Li₄GeS₄
Band gap: 4.13 eV

CuLaPbS₃
Band gap: 1.5 eV